Experimental results

In the laboratory, Ba2NaNb5O15 (at 633 nm, r42, low frequency (60 Hz)) shows a Pockels coefficient of 92 pm/V.
In the laboratory, KH2PO4 (at 630 nm, r63, unclamped, 298 K) shows a Pockels coefficient of -10 pm/V.